Values from experiment

- BN (cubic, approximate): Vickers hardness (experimental) 48 GPa